Measured properties

- LiNbO3 (along X, along a): longitudinal speed of sound (measured) 6560 m/s
- Si3N4 (ceramic, hot isostatically pressed): longitudinal speed of sound (measured) 11290 m/s
- Zn4Si2O7(OH)2(H2O) (hemimorphite, near a-b plane; along = direction cosines, along [-0.033,0.999,-0.014], 298 K): longitudinal speed of sound (measured) 6488 m/s
- PbMoO4: longitudinal speed of sound (measured) 3630 m/s
- Tc (P63/mmc, polycrystal, hcp, 298 K): longitudinal speed of sound (measured) 6220 m/s
- UO2 (ceramic): longitudinal speed of sound (measured) 5180 m/s
- Fe (Im-3m, polycrystal, bcc): longitudinal speed of sound (measured) 5912 m/s
- SmS (Fm-3m, polycrystal, NaCl type): longitudinal speed of sound (measured) 4171 m/s
- CoSbS: longitudinal speed of sound (measured) 5878 m/s
- Ni (polycrystal, hard): longitudinal speed of sound (measured) 5814 m/s
- KAl3Si3O10(OH)2 (muscovite, average for the mineral): longitudinal speed of sound (measured) 5800 m/s
- Si (along [100]): longitudinal speed of sound (measured) 8433 m/s
- Zn4Si2O7(OH)2(H2O) (hemimorphite, near a-c plane; along = direction cosines, along [-0.986,0.028,-0.167], 298 K): longitudinal speed of sound (measured) 5057 m/s
- SiO2 (quartz, X-cut, compressional mode, along a): longitudinal speed of sound (measured) 5700 m/s
- Li: longitudinal speed of sound (measured) 6030 m/s
- Fe3O4 (Fd-3m, magnetite, average over directions): longitudinal speed of sound (measured) 7400 m/s
- Zn4Si2O7(OH)2(H2O) (hemimorphite, near a-b plane; along = direction cosines, along [-0.541,0.841,-0.013], 298 K): longitudinal speed of sound (measured) 6142 m/s
- SiO2 (quartz, X-cut, constant field, along a): longitudinal speed of sound (measured) 5650 m/s
- Pb (Fm-3m, fcc, 293 K): longitudinal speed of sound (measured) 2050 m/s
- Zn4Si2O7(OH)2(H2O) (hemimorphite, near b-c plane; along = direction cosines, along [0.029,-1.000,-0.006], 298 K): longitudinal speed of sound (measured) 6433 m/s
- BiCuSeO (P4/nmm, 298 K): longitudinal speed of sound (measured) 3290 m/s
- Zr: longitudinal speed of sound (measured) 4700 m/s
- Al: longitudinal speed of sound (measured) 6427 m/s
- Ti (298 K): longitudinal speed of sound (measured) 6070 m/s
- SiO2 (quartz, along a): longitudinal speed of sound (measured) 5740 m/s
- PbIn0.135Mg0.1333Nb0.4017Ti0.33O3 (poled along [001]C, gives c33D, along [001]): longitudinal speed of sound (measured) 4571 m/s
- Ca (Fm-3m, fcc (A1), 348 K): longitudinal speed of sound (measured) 4180 m/s
- Na0.5K0.5NbO3 (ceramic, hot-pressed poled ceramic, along poling axis, constant D, along c, 298 K): longitudinal speed of sound (measured) 6940 m/s
- Yb (293 K): longitudinal speed of sound (measured) 1820 m/s
- Si3N4 (ceramic): longitudinal speed of sound (measured) 10800 m/s
- Pt (298 K): longitudinal speed of sound (measured) 3900 m/s
- Al (Fm-3m, fcc, 293 K): longitudinal speed of sound (measured) 6360 m/s